Researchers measured Fe3C (cementite) and found that its unit cell is a = 4.53 Å, b = 5.09 Å, c = 6.74 Å.

When KCoO2 (P4/nmm, powder, tetragonal) is measured, the unit cell is a = 3.81 Å, c = 7.91 Å.

When CaMg(PO4)(OH) (panasqueiraite) is measured, the unit cell is a = 6.54 Å, b = 8.75 Å, c = 6.92 Å.

When NaCl (Fm-3m, NaCl structure) is measured, the unit cell is a = 5.63 Å.

When Be (c.p.h., 290 K) is measured, the unit cell is a = 2.29 Å.

When Hg4InAs2.5Br3.5 (hexagonal) is measured, the unit cell is a = 7.74 Å, c = 12.54 Å.

When KPuO2CO3 (P63/mmc, hexagonal) is measured, the unit cell is a = 5.09 Å, c = 9.83 Å.

When CuGe2P3 is measured, the unit cell is a = 5.37 Å.

Researchers measured AlCu3 (β, cI2) and found that its unit cell is a = 2.96 Å.

When CaFeO2.5 (brownmillerite (orthorhombic)) is measured, the unit cell is a = 5.64 Å, b = 14.68 Å, c = 5.39 Å.

When NaNdF4 (P-6, hexagonal, low-temperature) is measured, the unit cell is a = 6.1 Å, c = 3.71 Å.

When NaIn (Fd-3m, NaTl type) is measured, the unit cell is a = 7.31 Å.